Laboratory data

formula	transition pressure (measured) [GPa]
KI (Fm-3m, B1 (NaCl-type), to B2 (CsCl-type))	1.8